Researchers measured Si3N4 (P63/m, β, 298 K) and found that its Poisson's ratio is 0.286.